compound & method & melting point [°C] \\
\hline
Yb2O3 & experiment & 2350 \\
Te & experiment & 449 \\
NO (solid) & experiment & -164 \\
BeO & experiment & 2525 \\
Zr (rounded to nearest 10 C) & experiment & 1850 \\
Al2(SO4)3(H2O)18 & experiment & 85.8 \\
V & experiment & 1888 \\
LaNbO4 (fergusonite) & experiment & 1650 \\